Experimental results

CuInTe2 (donor, tentative assignment, n-type, compensated, for In on Cu antisite, 150 to 300 K) | measured | defect level below the conduction band 25 meV
Ge (donor, substitutional, for Bi) | measured | defect level below the conduction band 12.8 meV
Si (double donor, S+ charge state (S+/S2+), substitutional, for S) | measured | defect level below the conduction band 614 meV
Si (donor, neutral, symmetry lower than tetrahedral, for S-related complex) | measured | defect level below the conduction band 110 meV
SiC (P63mc, 4H, donor, shallower of two levels, for N) | measured | defect level below the conduction band 50 meV
CuInSe2 (donor, Cd-implanted crystals, for Se vacancy) | measured | defect level below the conduction band 65 meV
Si (E centre, for phosphorus-vacancy pair) | measured | defect level below the conduction band 440 meV
Si (donor, for Bi) | measured | defect level below the conduction band 70 meV